Experimental results

When Ge (heat of atomization) is measured, the cohesive energy is 377 kJ/mol.
When Dy (enthalpy of atomisation at 298 K, not 0 K, 298 K) is measured, the cohesive energy is 290.4 kJ/mol.
When Sn (enthalpy of atomization at room temperature, 298 K) is measured, the cohesive energy is 302 kJ/mol.
Researchers measured Li (298 K) and found that its cohesive energy is 159.37 kJ/mol.